Experimental results

By experiment, one obtains for Sc (heat of sublimation at 25 C, 298 K) a cohesive energy of 377.8 kJ/mol.
Measurements on Na (sublimation enthalpy) yield a cohesive energy of 108 kJ/mol.
By experiment, one obtains for Cu (fcc, atomization enthalpy at 298 K, 298 K) a cohesive energy of 338.3 kJ/mol.
By experiment, one obtains for Tb (atomisation enthalpy at 298 K from standard-state element, 298 K) a cohesive energy of 388.7 kJ/mol.